composition, source, static permittivity
"KH2PO4 (tetragonal, unclamped, along a)", measured, 43
"ZnSe (cubic, low frequency)", measured, 9.1
"GaAs (semi-insulating, microwave)", measured, 13
KI (low temperature), measured, 4.7
"CaCO3 (tensor component 33, at 94 GHz, along c, 298 K)", measured, 8.3
"Al2O3 (ceramic, nominal 99.9% Al2O3, at 1 kHz, 298 K)", measured, 9.9
"Al2O3 (film, at 1 kHz, evaporated film)", measured, 9
"CdTe (cubic, 77 K)", measured, 11
Na0.44K0.04Bi0.48Ba0.04TiO3 (ceramic), measured, 810
"(NH4)2BeF4 (along c, 298 K)", measured, 9
"La0.8Ti0.6Al0.4O3 (ceramic, at 6 GHz)", measured, 40
"BaTiO3 (constant stress, [111]-poled, engineered domains, domain size 6 um, along [111])", measured, 2680
SmAlO3 (perovskite), measured, 19
"Pb0.43Ca0.57Fe0.5083W0.0167Nb0.475O3 (ceramic, microwave frequency)", measured, 88
"SiO1.72N0.285 (amorphous, film, at 1 MHz)", measured, 5.4
"H2O (ice, 253 K)", measured, 98
MnO, measured, 18
"KTaO3 (Pm-3m, cubic perovskite, approximate saturation value at helium temperatures, 4 K)", measured, 4000
"CdTe (F-43m, sphalerite)", measured, 11
"Ba2NaNb5O15 (orthorhombic, clamped (constant strain), along b, 296 K)", measured, 227
"BaBi2Nb2O9 (ceramic, small-signal, approximate, 298 K)", measured, 280
"Cd2Nb2O7 (ceramic, cubic, small-signal, approximate, 298 K)", measured, 310
"ZnO (P63mc, wurtzite, clamped (constant strain), in the basal plane)", measured, 7.6
"CaSO4(H2O)2 (tensor component eps33, 298 K)", measured, 10
"Si3N4 (amorphous, film)", measured, 6.1
"PbZr0.53Ti0.47O3 (film, perovskite, 0.25 um sol-gel film on Pt, fired at 700 C, fine-grained)", measured, 800
"Ca0.8Sm0.2Ti0.9Mg0.1O3 (ceramic, at 3.5 GHz)", measured, 68
AlN (298 K), measured, 10
"Zr0.91Sn0.09TiO4 (ceramic, at 8.7 GHz)", measured, 39
"BaTiO3 (ceramic, typical commercial piezoelectric ceramic, 298 K)", measured, 1200
"PbCa0.25Mn0.25Ta0.5O3 (ceramic, pyrochlore type, anion-deficient, at 300 MHz, approximate, 623 K)", measured, 170
"Ca0.6Li0.15Nd0.1833La0.0333TiO3 (ceramic, at microwave (GHz) frequency)", measured, 128